Laboratory data

When BN (zincblende) is measured, the static permittivity is 7.1.
Researchers measured BeO (ceramic, 99.5% BeO, at 1 MHz, 298 K) and found that its static permittivity is 7.1.
When Ta2O5 (film, at 1-30 kHz, reactively sputtered film, 0.18 um thick) is measured, the static permittivity is 22.
When LiNbO3 (constant stress, along c) is measured, the static permittivity is 29.
When S (orthorhombic, at 400 MHz, along b) is measured, the static permittivity is 3.9.
When KBr is measured, the static permittivity is 4.5.
When LiNbO3 (unclamped, Curie temperature 1165 C, in the basal plane) is measured, the static permittivity is 85.
When Y2BaZnO5 (Pnma, ceramic, microwave frequency) is measured, the static permittivity is 15.
Researchers measured GaSb (cubic, 298 K) and found that its static permittivity is 16.
Researchers measured Al2O3 (film, γ) and found that its static permittivity is 9.
Researchers measured Mg0.95Zn0.05TiO3 (ceramic, at 7 GHz, sintered at 1300 C) and found that its static permittivity is 17.
When K2CrO4 (293 K) is measured, the static permittivity is 7.3.
Researchers measured ZnO and found that its static permittivity is 9.1.
Researchers measured Zn1.9Ti0.45Zr0.45Fe0.2O4 (β) and found that its static permittivity is 33.
Researchers measured K2Ni(SO4)2(H2O)6 (second principal value, monoclinic crystal) and found that its static permittivity is 6.4.
Researchers measured Zn1.4Ti0.32Zr0.08Fe1.2O4 (α) and found that its static permittivity is 38.